Reported measurements

formula	core-level binding energy (measured) [eV]
PrFeO3 (powder, cubic perovskite, 2p3/2, for Fe)	710.2
Cu2O (O 1s, for O)	530.4
SiO2 (amorphous, film, 1s, lower-energy of two fitted components, for O)	532.7
LiBr (1s, relative to Fermi level, for Li)	56.1
GaAs (3d, chemically etched surface, for As)	41.2
Ni (Ni 2p3/2, metallic Ni formed at NiO/PbI2 interface, for Ni)	853
LiNi0.79Co0.1Mn0.1Cr0.01O2 (2p3/2, second fitted Ni2+ component, C 1s = 284.6 eV, for Ni)	854.6
Li2CO3 (1s, for Li)	55